- GdBaSrCu3O7 (maximum value): superconducting temperature (experimental) 86 K
- Tl2Ba2Ca2Cu3O10 (2223): superconducting temperature (experimental) 121 K
- Tl2Ba2Ca2Cu3O10 (film, Tl-2223, zero resistance, c-axis oriented film on random YSZ): superconducting temperature (experimental) 109 K
- YBa2Cu3O7 (ceramic, oxygen deficiency delta): superconducting temperature (experimental) 92 K
- HfN (powder, cubic): superconducting temperature (experimental) 6.6 K
- LaMo6S8 (PbMo6S8 type): superconducting temperature (experimental) 7.1 K
- PrIr2Zn20 (CeCr2Al20 type): superconducting temperature (experimental) 0.05 K
- NbB (orthorhombic, electron-beam melted and zone-refined): superconducting temperature (experimental) 6.94 K
- YBa2Cu3O6.5 (orthorhombic phase II): superconducting temperature (experimental) 60 K
- Tl2Ba2CuO6 (nominal oxygen content): superconducting temperature (experimental) 92 K
- Mo6Na2S8 (hR15 (Mo6PbS8)): superconducting temperature (experimental) 8.6 K
- Ru: superconducting temperature (experimental) 0.47 K
- Zr (film, 200 to 1200 nm thick): superconducting temperature (experimental) 1.3 K
- EuBaSrCu3O6.9 (tetragonal, oxygen content approximate): superconducting temperature (experimental) 60 K
- La1.85Sr0.15CuO4 (approximate value): superconducting temperature (experimental) 35 K
- ZrMo2 (Fd-3m, C-15): superconducting temperature (experimental) 0.125 K